| formula | density [g/cm³], experimental |
|---|---|
| AlAsO4 (tetragonal, synthesized at 9 GPa and 900 C) | 5.2 |